Reported measurements

When Ti (Fm-3m, film, fcc, nanocrystalline, initial growth stage, ion-beam sputtered) is measured, the unit cell is a = 4.02 Å.